Laboratory data

- Fe (bcc): saturation moment per atom (experimental) 2.175 μB
- Pr2Fe6Co8B (powder, extrapolated to 1/H = 0, 295 K): saturation moment per atom (experimental) 1.62 μB
- YFe3H5: saturation moment per atom (experimental) 0.633 μB
- Co2MnSn (Heusler): saturation moment per atom (experimental) 1.27 μB
- TbNi4B: saturation moment per atom (experimental) 0.983 μB
- NiFe2O4 (spinel): saturation moment per atom (experimental) 0.343 μB
- Co2FeSi (5 K): saturation moment per atom (experimental) 1.49 μB
- Pt0.9483Co0.0517: saturation moment per atom (experimental) 0.18 μB